MoO3 (orthorhombic) by measurement -> heat of fusion 48 kJ/mol